The conduction band of AgTlS2 lies 1.1 eV above its valence band.

AgTe is a semiconductor. Its band gap is 0.73 eV.